Measured properties

[measured] La0.7Sr0.3MnO3 (cubic): magnetic order = ferromagnetic
[measured] EuPb3 (Pm-3m, AuCu3 type): magnetic order = antiferromagnetic
[measured] NpCo2Ge2 (I4/mmm, ThCr2Si2 type): magnetic order = antiferromagnetic
[measured] HoMo6S8 (Chevrel phase, below reentrance at 0.65 K; sinusoidal order just above): magnetic order = ferromagnetic
[measured] Fe3C (θ): magnetic order = ferromagnetic
[measured] CrSe (P63/mmc, NiAs type): magnetic order = antiferromagnetic
[measured] Sr2IrO4 (I41/a, canted, weak net moment): magnetic order = antiferromagnetic
[measured] Fe(ReO4)2 (P-3m1): magnetic order = ferromagnetic
[measured] MnAs (NiAs type): magnetic order = ferromagnetic
[measured] Nd0.5Sr0.5MnO3 (Imma, below about 150 K): magnetic order = antiferromagnetic
[measured] GdPtBi (F-43m, half-Heusler): magnetic order = antiferromagnetic
[measured] KMn0.29Co0.71F3: magnetic order = antiferromagnetic
[measured] KCuF3 (P4/mbm, tetragonal polytype, P4/mbm): magnetic order = antiferromagnetic
[measured] Ru2MnSi (L21): magnetic order = antiferromagnetic
[measured] SmPdSb (P63/mmc, CaIn2 type): magnetic order = antiferromagnetic
[measured] Tm: magnetic order = ferrimagnetic
[measured] Rb(Zn0.78Li0.15Mn0.07)4As3: magnetic order = ferromagnetic
[measured] Ho0.24Y2.76Fe5O12 (garnet): magnetic order = ferrimagnetic
[measured] NdRhGe (Pnma, TiNiSi type, noncollinear): magnetic order = antiferromagnetic
[measured] Dy (below 83.5 K; antiferromagnetic from 83.5 to 174 K): magnetic order = ferromagnetic
[measured] MnBi2Te4 (bulk, interlayer antiferromagnetic): magnetic order = antiferromagnetic
[measured] FeF2 (bc tetragonal): magnetic order = antiferromagnetic
[measured] NdCo2B2C (I4/mmm, LuNi2B2C type): magnetic order = antiferromagnetic
[measured] Fe2VAl (slowly cooled sample; only about 4% of ions magnetic, attributed to disorder): magnetic order = ferromagnetic